Values from experiment

As measured, Sn (heat of atomization from standard state, 298 K) is found to have a cohesive energy of 72 kcal/mol.
As measured, Rb (enthalpy of sublimation to atoms) is found to have a cohesive energy of 20.5 kcal/mol.
As measured, ZnTe is found to have a cohesive energy of 107 kcal/mol.
As measured, Mg (standard enthalpy of atomisation) is found to have a cohesive energy of 35.3 kcal/mol.
As measured, Os (at 298.15 K or the melting point, not 0 K) is found to have a cohesive energy of 187 kcal/mol.
Mo (Im-3m, A2, heat of sublimation at 298 K, 298 K) was studied experimentally, and its cohesive energy equals 157.3 kcal/mol.
As measured, Cs (heat of sublimation at 0 K, 0 K) is found to have a cohesive energy of 18.74 kcal/mol.
As measured, Fe (sublimation enthalpy at 298 K, 298 K) is found to have a cohesive energy of 100 kcal/mol.
Mn (enthalpy of formation of gaseous atoms at 298 K, 298 K) was studied experimentally, and its cohesive energy equals 68 kcal/mol.
As measured, Be (P63/mmc, hcp, enthalpy of atomization, 298 K) is found to have a cohesive energy of 78.25 kcal/mol.
Pd (Fm-3m, ccp, enthalpy of atomization, 298 K) was studied experimentally, and its cohesive energy equals 91 kcal/mol.
Cs (heat of sublimation at 0 K, 0 K) was studied experimentally, and its cohesive energy equals 18.7 kcal/mol.
Ga (heat of sublimation) was studied experimentally, and its cohesive energy equals 69 kcal/mol.
As measured, Eu is found to have a cohesive energy of 42.4 kcal/mol.
B (R-3m, β-rhombohedral, heat of sublimation at 298 K, 298 K) was studied experimentally, and its cohesive energy equals 137 kcal/mol.
As measured, Mn (standard enthalpy of formation of gaseous atoms) is found to have a cohesive energy of 67.2 kcal/mol.
As measured, Sc (heat of atomization, 300 K) is found to have a cohesive energy of 88 kcal/mol.
As measured, Ar (solid, heat of atomization at melting point) is found to have a cohesive energy of 1.8 kcal/mol.
Yb (Fm-3m, fcc, heat of sublimation at 25 C, 298 K) was studied experimentally, and its cohesive energy equals 36.473 kcal/mol.
Ho (enthalpy of atomisation at 298 K, 298 K) was studied experimentally, and its cohesive energy equals 71.9 kcal/mol.
As measured, SrCl2 is found to have a cohesive energy of 295.9 kcal/mol.
As measured, Li (heat of sublimation) is found to have a cohesive energy of 38.4 kcal/mol.
C (graphite or diamond, to monatomic vapour, 298 K) was studied experimentally, and its cohesive energy equals 170 kcal/mol.
Hf (enthalpy of formation of gaseous atoms at 298 K, 298 K) was studied experimentally, and its cohesive energy equals 148 kcal/mol.
Ga (standard enthalpy of formation of gaseous atoms) was studied experimentally, and its cohesive energy equals 66.2 kcal/mol.
As measured, Ho (heat of formation of gaseous atoms) is found to have a cohesive energy of 75 kcal/mol.
As measured, Rh (298 K) is found to have a cohesive energy of 138 kcal/mol.
In was studied experimentally, and its cohesive energy equals 57 kcal/mol.
TlBr (Pm-3m, CsCl type) was studied experimentally, and its cohesive energy equals 111.5 kcal/mol.
As measured, Sn (enthalpy of formation of gaseous atoms, 298 K) is found to have a cohesive energy of 72.2 kcal/mol.
Pt (heat of vaporization at 298 K, 298 K) was studied experimentally, and its cohesive energy equals 135 kcal/mol.
NbC was studied experimentally, and its cohesive energy equals 384 kcal/mol.